According to lab measurements, (Al0.98Fe0.02)2SiO5 (kyanite, against Fe metal; octahedral Fe3+, for Fe, 298 K) has an isomer shift of 0.38 mm/s.
In the laboratory, FeOOH (γ, against sodium nitroprusside, for Fe, 298 K) shows an isomer shift of 0.64 mm/s.
In the laboratory, Mg0.44Fe0.20Ca0.36SiO3 (augite, against metallic iron, Fe2+ at M2 site, natural sample, for Fe, 77 K) shows an isomer shift of 1.26 mm/s.
In the laboratory, Ba0.1La0.9CoO3 (relative to Fe metal; low-energy line, low-spin trivalent and tetravalent sites, for Fe, 295 K) shows an isomer shift of 0.21 mm/s.
In the laboratory, Fe0.25NbS2 (relative to Fe metal, for Fe, 300 K) shows an isomer shift of 0.61 mm/s.
In the laboratory, Np3O8 (relative to NpO2; Np(V) compound, first of two sites, for Np, 4.2 K) shows an isomer shift of -24 mm/s.
According to lab measurements, Mg0.914Fe0.076Al1.999O4 (Fd-3m, spinel, vs room-temperature alpha-iron; tetrahedral Fe2+, major doublet; natural, unannealed, for Fe, 295 K) has an isomer shift of 0.89 mm/s.
In the laboratory, Sb2O5 (relative to 121Sb in SnO2, for Sb, 80 K) shows an isomer shift of 0 mm/s.